Reported measurements

Pt (approximate value, for Pt) was studied experimentally, and its vacancy formation energy equals 1.5 eV.

As measured, In is found to have a vacancy formation energy of 0.43 eV.

As measured, Cr is found to have a vacancy formation energy of 2.27 eV.

As measured, Si (error 0.5 eV) is found to have a vacancy formation energy of 3.6 eV.